Values from experiment

CrO2 | experimental | density 4.9 g/cm³
Li4HgSn2Se7 (monoclinic, calculated from X-ray cell, 153 K) | experimental | density 4.764 g/cm³
Al4Si2N4O4 (β, calculated from lattice parameters) | experimental | density 3.045 g/cm³
Eu | experimental | density 5.166 g/cm³
Cu2GeSe3 (tetragonal ZnS-type) | experimental | density 5.626 g/cm³
HfSiSe (tetragonal) | experimental | density 8.65 g/cm³
Cu(N3)2 (orthorhombic) | experimental | density 2.604 g/cm³
NiS (NiAs type) | experimental | density 5.5 g/cm³
Pm | experimental | density 7.16 g/cm³
FePO4(H2O)2 (phosphosiderite) | experimental | density 2.7 g/cm³
CaMgSi2O6 (diopside, specific gravity, natural gem mineral) | experimental | density 3.29 g/cm³
CdS (α, hexagonal) | experimental | density 4.82 g/cm³